[measured] Bi4O5I2 (monoclinic, previously reported value): optical gap = 2.18 eV
[measured] ZnO (film, direct, codoped with 1% Co and 2% In, Tauc plot): optical gap = 3.22 eV
[measured] ZnO (powder, absorption edge near 390 nm, co-precipitated short rods about 150 nm wide, UV-visible diffuse reflectance): optical gap = 3.2 eV
[measured] HfO2 (amorphous, film, ion-beam sputtered, hot isostatically pressed at 250 C, transmittance and reflectance fit): optical gap = 5.02 eV
[measured] CdTe (F-43m, film, zinc blende, direct, optical transmittance): optical gap = 1.4 eV
[measured] Si (crystalline, 298 K): optical gap = 1.1 eV
[measured] CdSc2S4 (Fd-3m, spinel, optical absorption): optical gap = 2.3 eV
[measured] CeO2 (direct, conventional (non-nanorod) material): optical gap = 3.19 eV
[measured] Cr(OH)3 (film, outer layer of passive film on Cr, pH 8.5 buffer, photocurrent spectroscopy): optical gap = 2.75 eV
[measured] TiO2 (pristine nanorods, Tauc plot): optical gap = 3.0 eV
[measured] LiNbO3: optical gap = 3.9 eV
[measured] MoO3 (direct edge, optical spectra): optical gap = 3.05 eV
[measured] V2O5 (film, direct allowed fit, RF sputtered, Tauc plot): optical gap = 2.89 eV
[measured] NaCl (film, threshold electron energy for onset of energy loss, coincides with optical absorption edge, electron reflection drop): optical gap = 7.3 eV
[measured] CuAlSe2 (300 K): optical gap = 2.67 eV
[measured] ZnO (film, excitonically enhanced absorption edge, 200 nm film on a-plane sapphire, optical absorption, 298 K): optical gap = 3.31 eV